Reported measurements

## LiF (film, evaporated film)
Measured results
refractive index: 1.4

## Ca0.2Fe1.8Si2O6 (at 589 nm, clinopyroxene, least principal value)
Measured results
refractive index: 1.756

## V2O5 (film, at 400 nm, sol-gel, sol synthesized at 55 °C, annealed 320 °C)
Measured results
refractive index: 2.04

## FeRb(SO4)2(H2O)12 (at 589 nm, 298 K)
Measured results
refractive index: 1.4823

## K2HfF6 (at 589 nm, greatest principal value)
Measured results
refractive index: 1.461

## InAs (at 508.1 nm)
Measured results
refractive index: 4.489

## K2Co(SO4)2(H2O)6 (at 589 nm, monoclinic, middle principal value)
Measured results
refractive index: 1.487

## Al2O3 (R-3c, at 450 nm, sapphire, in the basal plane)
Measured results
refractive index: 1.781